Fe2O3 (α, 2p1/2 main peak, rust layer on marble, C 1s at 285.0 eV, for Fe) | experimental | core-level binding energy 724.1 eV
Tl (4d5/2, for Tl) | experimental | core-level binding energy 384.9 eV
PbCO3 (4f7/2, for Pb) | experimental | core-level binding energy 140 eV
Th (5p1/2, for Th) | experimental | core-level binding energy 233.8 eV
TiO2 (1s, referenced to C 1s at 285.0 eV, for O) | experimental | core-level binding energy 529.4 eV
Pt (5p1/2, for Pt) | experimental | core-level binding energy 66 eV
CsCl (4p3/2, for Cs) | experimental | core-level binding energy 158.3 eV
SiC (F-43m, film, (111) face, 3C, Si 2p, Si-rich surface after annealing under Si flux, for Si) | experimental | core-level binding energy 100.9 eV
Na2SeS4O6 (Se 3d (3/2, 5/2 unresolved), for Se) | experimental | core-level binding energy 56.1 eV
Ni5P4 (2p3/2, for P) | experimental | core-level binding energy 129.5 eV
MoS2 (film, 3d5/2, for Mo) | experimental | core-level binding energy 229 eV
HfO2 (film, 4f5/2, calibrated with C 1s, film labelled HfOx, fully oxidized, for Hf) | experimental | core-level binding energy 18.6 eV
Hf (3p3/2, for Hf) | experimental | core-level binding energy 2107 eV
Nd2O3 (3d5/2, relative to vacuum level, for Nd) | experimental | core-level binding energy 989.8 eV
CuS (2p3/2, lower-energy of two S environments, for S) | experimental | core-level binding energy 161.3 eV
Er (5s, exchange-split, for Er) | experimental | core-level binding energy 50.6 eV